The valence and conduction bands of Pb5Sb4S11 are separated by 1.32 eV.

Lead bismuth oxybromide's band gap is about 2.47 eV.